Experimental results

By experiment, one obtains for Li4(OH)3Br (298 K) a thermal conductivity of 0.47 W/(m K).
By experiment, one obtains for Be (P63/mmc, cph, 293 to 373 K) a thermal conductivity of 194 W/(m K).
Measurements on Cu (77 K) yield a thermal conductivity of 610 W/(m K).
Measurements on CaCO3 (273 K) yield a thermal conductivity of 5 W/(m K).
Measurements on Cu (commercially pure, 273 K) yield a thermal conductivity of 382 W/(m K).
Measurements on BeO (ceramic, 99.5% BeO substrate ceramic) yield a thermal conductivity of 260 W/(m K).
Measurements on C (graphite, highly oriented pyrolytic graphite, approximate, in the basal plane, 298 K) yield a thermal conductivity of 2000 W/(m K).
By experiment, one obtains for Al (99.99% pure bonding wire) a thermal conductivity of 230 W/(m K).